Values from experiment

As measured, Ni (fcc, 298 K) is found to have a Young's modulus of 220.65 GPa.
As measured, Gd9.33(SiO4)6O2 (P63/m, oxyapatite) is found to have a Young's modulus of 148.5 GPa.
Sm (rhombohedral) was studied experimentally, and its Young's modulus equals 54.88 GPa.
Cu (film, 500 nm electroplated, unaged, annealed 150 C then 250 C) was studied experimentally, and its Young's modulus equals 140.7 GPa.
As measured, Cu57Zr43 (amorphous) is found to have a Young's modulus of 75 GPa.
Y3Al5O12 was studied experimentally, and its Young's modulus equals 280 GPa.
Ti50Be40Zr10 (amorphous) was studied experimentally, and its Young's modulus equals 106 GPa.
Cu (Fm-3m, fcc) was studied experimentally, and its Young's modulus equals 124 GPa.
As measured, Si ((111) face) is found to have a Young's modulus of 205.8 GPa.
As measured, Cr7C3 (298 K) is found to have a Young's modulus of 360 GPa.
As measured, SiC (whiskers) is found to have a Young's modulus of 600 GPa.
PbNb2O6 (ceramic, poled ceramic) was studied experimentally, and its Young's modulus equals 40 GPa.
Nb (Im-3m, bcc, 293 K) was studied experimentally, and its Young's modulus equals 103.95 GPa.
Be (filament, 813 K) was studied experimentally, and its Young's modulus equals 255 GPa.
As measured, Al (polycrystal, commercial-purity, annealed at 370 C) is found to have a Young's modulus of 68.9 GPa.
As measured, MgO (ceramic, 98% dense) is found to have a Young's modulus of 282 GPa.
As measured, Co0.95Pd0.05Te0.05Sb3 (polycrystal, skutterudite, doped with 0.1 at% Ce) is found to have a Young's modulus of 140.6 GPa.
Cu6Sn5 was studied experimentally, and its Young's modulus equals 112.3 GPa.
CaCO3 (calcite) was studied experimentally, and its Young's modulus equals 81 GPa.
As measured, Co (polycrystal, sintered and forged, 99.9% Co, 1170 K) is found to have a Young's modulus of 144 GPa.
Mo (Im-3m, bcc, approximate, commercially pure metal, 294 K) was studied experimentally, and its Young's modulus equals 317 GPa.
As measured, KAl2(AlSi3O10)(OH)2 (muscovite, perpendicular to basal plane, along c) is found to have a Young's modulus of 48 GPa.
As measured, BeO (ceramic, 298 K) is found to have a Young's modulus of 310.5 GPa.
As measured, PbTe (polycrystal, cubic, 293 K) is found to have a Young's modulus of 56 GPa.